Values from experiment

Measurements on Ga3Pu (incongruent) yield a melting point of 1100 °C.
Measurements on Na0.49K0.51Br (minimum melting point of solid solution series) yield a melting point of 644 °C.
Measurements on InCl3 yield a melting point of 580 °C.
Measurements on DyB66 yield a melting point of 2150 °C.
Measurements on ZrC (face-centred cubic) yield a melting point of 3530 °C.
By experiment, one obtains for Cu2SnS3 (ZnS type) a melting point of 855 °C.
Measurements on CdPr2S4 (I-43d, Th3P4 type) yield a melting point of 1500 °C.
Measurements on Ra yield a melting point of 707 °C.
By experiment, one obtains for NH4N(NO2)2 (solid) a melting point of 92 °C.
By experiment, one obtains for Nb2O5 (in air) a melting point of 1496 °C.
Measurements on Cu (Fm-3m, fcc, in vacuum) yield a melting point of 1083 °C.
Measurements on Bi2O3 yield a melting point of 820 °C.